Measured properties

MnF3 | lab-measured | unit cell a = 8.9 Å, b = 5.04 Å, c = 13.45 Å
Os(NO)(NH3)4BrCl2 (I4mm) | lab-measured | unit cell a = 7.42 Å, c = 8.56 Å